Reported measurements

When Pb3Mn3TeP2O14 (trigonal) is measured, the unit cell is c = 5.33 Å.

Researchers measured SeCl4 (monoclinic, 123 K) and found that its unit cell is a = 16.49 Å, b = 9.75 Å, c = 14.9 Å.

Researchers measured NbSi2 (P6222, CrSi2 type) and found that its unit cell is a = 4.78 Å, c = 6.57 Å.

When Zn2SiO4 (rhombohedral) is measured, the unit cell is c = 9.34 Å.

Researchers measured Ba2P7Cl (monoclinic) and found that its unit cell is a = 11.73 Å, b = 6.83 Å, c = 6.34 Å.

Researchers measured CdIn2Te4 (I-4, defect chalcopyrite, 298 K) and found that its unit cell is a = 6.21 Å, c = 12.41 Å.

When Nb3Rh (Pm-3n, A15) is measured, the unit cell is a = 5.12 Å.

When LaGaO3 (R-3c, trigonal) is measured, the unit cell is a = 5.54 Å, c = 13.44 Å.

When MnGeN2 (orthorhombic wurtzite superstructure) is measured, the unit cell is a = 5.49 Å, b = 6.67 Å, c = 5.25 Å.

When NiTiO3 (R-3) is measured, the unit cell is a = 5.03 Å, c = 13.79 Å.

When PbNbS3 (orthorhombic) is measured, the unit cell is c = 23.85 Å.

Researchers measured CoFe2O4 (spinel, 293 K) and found that its unit cell is a = 8.38 Å.

Researchers measured CuCrSe2 (rhombohedral) and found that its unit cell is a = 3.68 Å, c = 19.37 Å.

When Sc4(P2O7)3(H2O)7.5 (tetragonal) is measured, the unit cell is a = 6.6 Å, c = 14.02 Å.

Researchers measured TaAl3 (tetragonal) and found that its unit cell is c = 8.54 Å.

When Mn3B(PO4)(OH)6 (seamanite) is measured, the unit cell is a = 7.81 Å.

When Ca11InSb9 (orthorhombic) is measured, the unit cell is c = 16.72 Å.

Researchers measured Cu3PS4 and found that its unit cell is c = 6.07 Å.

Researchers measured Al2O3 (R-3c, α, 900 K) and found that its unit cell is a = 4.78 Å, c = 13.05 Å.

When V2Zr (hexagonal) is measured, the unit cell is a = 5.23 Å, c = 8.65 Å.

Researchers measured Co (cF4) and found that its unit cell is a = 3.54 Å.

Researchers measured IF4SbF6 (tetragonal) and found that its unit cell is a = 5.89 Å, c = 10.26 Å.

Researchers measured Sr1.42Ba0.48K0.02Al4.1Si11.9O32(H2O)10 (brewsterite) and found that its unit cell is a = 6.79 Å, b = 17.57 Å, c = 7.76 Å.

Researchers measured OsS2 (Pa-3, pyrite) and found that its unit cell is a = 5.62 Å.

When Sr2MnUO6 (distorted perovskite, slightly distorted perovskite, Z = 4 cell) is measured, the unit cell is a = 8.28 Å.

When (NH4)2Mg(SO4)2(H2O)6 (boussingaultite) is measured, the unit cell is a = 9.32 Å, b = 12.61 Å, c = 6.21 Å.

Researchers measured Ni71Al21Fe8 (Pm-3m, L1_2, homogenized and aged, 293 K) and found that its unit cell is a = 3.57 Å.

Researchers measured Np (Im-3m, bcc, high-temperature phase, above 576 C) and found that its unit cell is a = 3.52 Å.

When ErZn (Pm-3m, CsCl type) is measured, the unit cell is a = 3.53 Å.

Researchers measured (La0.19Sm0.21Dy0.21Er0.20Gd0.19)2O3 (P-3m1, polycrystal, A-type trigonal, 2230 K) and found that its unit cell is a = 3.87 Å, c = 6.17 Å.

When Li10GeP2S12 (P42/nmc, Li10GeP2S12 type) is measured, the unit cell is a = 8.72 Å, c = 12.63 Å.

Researchers measured BiVO4 (tetragonal zircon) and found that its unit cell is a = 7.3 Å.